Measured properties

By experiment, one obtains for AlSb a cohesive energy of 160 kcal/mol.
By experiment, one obtains for PbS (Fm-3m, NaCl type) a cohesive energy of 135.9 kcal/mol.
By experiment, one obtains for Sr (enthalpy of formation of gaseous atoms, 298 K) a cohesive energy of 39 kcal/mol.
Measurements on Na (sublimation enthalpy at 298 K, 298 K) yield a cohesive energy of 26 kcal/mol.